## NaI (4 K)
Experimental results
electronic permittivity: 2.9

## ZrSiO4 (zircon, in the basal plane)
Experimental results
electronic permittivity: 3.5

## GaP
Experimental results
electronic permittivity: 9.1

## LiBr (square of refractive index)
Experimental results
electronic permittivity: 3.2

## SnO2 (P42/mnm, rutile)
Experimental results
electronic permittivity: 3.9

## PbTe (rock-salt)
Experimental results
electronic permittivity: 33

## CdSe (P63mc, wurtzite, averaged)
Experimental results
electronic permittivity: 6.1

## CsCl (Pm-3m, CsCl type)
Experimental results
electronic permittivity: 2.6

## TiO2 (P42/mnm, rutile)
Experimental results
electronic permittivity: 7

## Pb0.50Sn0.50Te (4.5e+20 carriers per cm³, p-type, 300 K)
Experimental results
electronic permittivity: 39

## Na0.52Ca0.48Al1.48Si2.52O8 (plagioclase, at optical frequencies, natural sample)
Experimental results
electronic permittivity: 2.4

## KNbO3 (n^2 extrapolated to infinite wavelength, along c, 298 K)
Experimental results
electronic permittivity: 4.4

## ZnO (optical frequencies)
Experimental results
electronic permittivity: 3.7

## TiO2 (tetragonal, square of refractive index extrapolated to infinite wavelength, along c)
Experimental results
electronic permittivity: 8.4

## ZnSiAs2 (along c)
Experimental results
electronic permittivity: 10

## TlCl
Experimental results
electronic permittivity: 5.1

## SiC (film, β, zincblende, film on Si)
Experimental results
electronic permittivity: 6.7

## GaAs (F-43m, zincblende, semi-insulating, 298 K)
Experimental results
electronic permittivity: 11

## Ga0.67In0.33As (polycrystal, 300 K)
Experimental results
electronic permittivity: 10

## GaSb
Experimental results
electronic permittivity: 15

## PbSe (Fm-3m, NaCl type, 300 K)
Experimental results
electronic permittivity: 23

## RbCl (Fm-3m, rocksalt, long-wavelength electronic)
Experimental results
electronic permittivity: 2.2

## SiO2 (amorphous, extrapolated from visible refractive index)
Experimental results
electronic permittivity: 2.1

## PtSb2 (Pa-3, at 16000 nm, pyrite, p-type, at 16 um, 10 K)
Experimental results
electronic permittivity: 30